C ((111) face, diamond, liquid metal, face roughness Ra 0.051 um, with Ag, 1373 K) | lab-measured | work of adhesion 0.15 J/m²
TiO0.86 (liquid metal, in vacuum, with Cu, 1423 K) | lab-measured | work of adhesion 1.7 J/m²
Au (adhered layer is graphene, not a metal; Au pillar array, with C) | lab-measured | work of adhesion 0.45 J/m²
Al2O3 (sapphire, liquid metal, corrected to 1500 C, with Ni0.9929Cu0.0071, 1773 K) | lab-measured | work of adhesion 1.4 J/m²
MgO (liquid metal, with Ni) | lab-measured | work of adhesion 0.79 J/m²
C ((111) face, diamond, liquid metal, natural face, roughness Ra 0.010-0.013 um, with Ag, 1373 K) | lab-measured | work of adhesion 0.37 J/m²
C (graphite, liquid metal, with Co, 1773 K) | lab-measured | work of adhesion 3.2 J/m²
C (graphite, liquid metal, with Ga, 373 K) | lab-measured | work of adhesion 0.18 J/m²
ThO2 (liquid metal, with Fe) | lab-measured | work of adhesion 0.9 J/m²
BN (hexagonal, liquid metal, with Ag, 1273 K) | lab-measured | work of adhesion 0.2 J/m²
C ((100) face, diamond, liquid metal, face roughness Ra 0.010 um, with Ge, 1373 K) | lab-measured | work of adhesion 0.073 J/m²
C (graphite, liquid metal, with Sb, 1273 K) | lab-measured | work of adhesion 0.08 J/m²